Measured properties

compound & method & melting point [°C] \\
\hline
P4S3 & experiment & 172 \\
KAlSiO4 (orthorhombic) & experiment & 1800 \\
KPO3 & experiment & 817 \\
Mg2Pb (Fm-3m, CaF2 type) & experiment & 550 \\
FeP & experiment & 1370 \\
Ag0.6Pd0.4 & experiment & 1237 \\
S (S12) & experiment & 148 \\
CuCl & experiment & 426 \\